Laboratory data

[measured] Te (A8, above 77 K): temperature slope of the gap = -0.07 meV/K
[measured] CdS (direct gap, linear fit, optical reflection and transmission): temperature slope of the gap = -0.52 meV/K
[measured] CdGeAs2 (I-42d, chalcopyrite, linear fit, temperature-dependent Hall): temperature slope of the gap = -0.35 meV/K
[measured] CdSe (P63mc, wurtzite, direct gap): temperature slope of the gap = -0.36 meV/K
[measured] Ga2Se3 (β (vacancy-ordered), average of exciton and PL peak shifts, exciton absorption and photoluminescence): temperature slope of the gap = -0.5 meV/K
[measured] GaTe (film, optical gap, optical absorption): temperature slope of the gap = -0.48 meV/K
[measured] ZnTe (F-43m, zinc blende, 300 K): temperature slope of the gap = -0.45 meV/K
[measured] GaN (300 K): temperature slope of the gap = -0.48 meV/K
[measured] GaSe (p-type, from shift of direct exciton peaks, photoacoustic spectroscopy): temperature slope of the gap = -0.51 meV/K
[measured] GaAs (direct gap, mean slope, 100 to 300 K): temperature slope of the gap = -0.36 meV/K
[measured] CdTe (linear high-temperature part): temperature slope of the gap = -0.353 meV/K
[measured] AgGaS2 (I-42d, absorption): temperature slope of the gap = -0.485 meV/K